Laboratory data

According to lab measurements, La1.2Sr1.8Mn2O7 (layered Sr3Ti2O7 type) has a Curie temperature of 124 K.
According to lab measurements, Mn47Ti1Ni42Sn10 (Fm-3m, polycrystal, L2_1 austenite, austenitic phase, in 1 kOe field) has a Curie temperature of 270 K.
According to lab measurements, MnCoGe (Pnma, TiNiSi type, approximate) has a Curie temperature of 345 K.
In the laboratory, PuAsSe (P4/nmm, ZrSiS type) shows a Curie temperature of 126 K.
According to lab measurements, Ba3Co2Fe24O41 (Z-type hexaferrite) has a Curie temperature of 673 K.
According to lab measurements, (Fe0.93Mo0.07)80B10C10 (amorphous) has a Curie temperature of 450 K.
In the laboratory, Ga0.875Mn0.125As (film, annealed epilayer, nominal Mn doping) shows a Curie temperature of 185 K.
In the laboratory, MnZn(Fe2O4)2 (Ferroxcube ferrite, nominal composition) shows a Curie temperature of 423 K.
In the laboratory, Fe73Nb7B20 (amorphous) shows a Curie temperature of 419 K.
In the laboratory, HoRh4B4 shows a Curie temperature of 6.7 K.
In the laboratory, Ba2FeReO6 (perovskite) shows a Curie temperature of 303 K.
According to lab measurements, NdFe10W2 (I4/mmm, ThMn12 type) has a Curie temperature of 547 K.
In the laboratory, Gd0.42Cu0.58 (amorphous) shows a Curie temperature of 77 K.
In the laboratory, FeRh (Pm-3m, CsCl) shows a Curie temperature of 670 K.
In the laboratory, SmFe10Mo2 shows a Curie temperature of 460 K.
According to lab measurements, GdN (film, fewer nitrogen vacancies) has a Curie temperature of 69 K.
According to lab measurements, Tb (P63/mmc, hcp, bulk value) has a Curie temperature of 220 K.
According to lab measurements, Co1.5MnSb (L2_1/C1_b) has a Curie temperature of 600 K.
According to lab measurements, USbTe (P4/nmm, PbFCl type) has a Curie temperature of 129 K.
In the laboratory, SmFe4P12 (Im-3, filled skutterudite) shows a Curie temperature of 1.6 K.
In the laboratory, Au2Mn0.9Cr0.1 (I4/mmm, polycrystal, CaC2 type, helical below about 230 K, ferromagnetic above) shows a Curie temperature of 330 K.
According to lab measurements, Pr0.7Ca0.1Sr0.2MnO3 has a Curie temperature of 207.1 K.
In the laboratory, La0.8Ca0.2MnO3 (perovskite) shows a Curie temperature of 230 K.
In the laboratory, Tb5Si2Ge2 (monoclinic (M), monoclinic phase, above structural transition at 95 K) shows a Curie temperature of 112 K.